{"formula": "TiC (zero porosity, 293 K)", "source": "experimental", "thermal conductivity [W/(m K)]": 36.4}
{"formula": "CaCO3 (R-3c, calcite, along a)", "source": "experimental", "thermal conductivity [W/(m K)]": 4.2}
{"formula": "Fe (298 K)", "source": "experimental", "thermal conductivity [W/(m K)]": 73.6}
{"formula": "Si3N4 (ceramic, hot pressed, typical value)", "source": "experimental", "thermal conductivity [W/(m K)]": 29.5}
{"formula": "Pt (293 K)", "source": "experimental", "thermal conductivity [W/(m K)]": 69.081}
{"formula": "La2Zr2O7 (ceramic, 673 K)", "source": "experimental", "thermal conductivity [W/(m K)]": 2.27}
{"formula": "Ag (298 K)", "source": "experimental", "thermal conductivity [W/(m K)]": 430}
{"formula": "Ni (293 K)", "source": "experimental", "thermal conductivity [W/(m K)]": 82.9}
{"formula": "Al6Si2O13 (ceramic, mullite, 0% porosity, 873 K)", "source": "experimental", "thermal conductivity [W/(m K)]": 4.18}
{"formula": "Si (1300 K)", "source": "experimental", "thermal conductivity [W/(m K)]": 25}
{"formula": "SiO2 (amorphous, 1073 K)", "source": "experimental", "thermal conductivity [W/(m K)]": 1.7}
{"formula": "Bi (polycrystal, 298 K)", "source": "experimental", "thermal conductivity [W/(m K)]": 7.92}